Experimental results

LuCu0.67Ge1.33 (P6/mmm, AlB2 type) | measured | unit cell a = 3.83 Å, c = 4.05 Å
Co2C | measured | unit cell a = 2.88 Å, b = 4.45 Å, c = 4.36 Å
NaAl(SO4)2(H2O)12 (Pa-3, sodium alum) | measured | unit cell a = 12.19 Å
TiO2 (TiO2-II, 298 K) | measured | unit cell a = 4.531 Å
PtGe (MnP type (B31), Pbnm setting) | measured | unit cell a = 6.088 Å, b = 5.732 Å, c = 3.701 Å
Ca3Al2O6 (orthorhombic, stabilised with 3.7% Na2O) | measured | unit cell a = 10.872 Å, b = 10.845 Å, c = 15.112 Å
NaBr (Fm-3m, NaCl structure) | measured | unit cell a = 5.962 Å
Pb3Lu(PO4)3 (I-43d, powder, eulytite) | measured | unit cell a = 10.293 Å
K3W2Cl9 (K7_1 type) | measured | unit cell a = 7.17 Å, c = 16.19 Å
Zn4(P2S6)3 (monoclinic) | measured | unit cell a = 21.41 Å, b = 6.552 Å, c = 10.68 Å
NH4Br (Pm-3m, CsCl type, 291 K) | measured | unit cell a = 4.059 Å
Y0.45Lu0.45Ca0.1Ba2Cu3O6.8 (powder, 293 K) | measured | unit cell a = 3.828 Å, b = 3.883 Å, c = 11.672 Å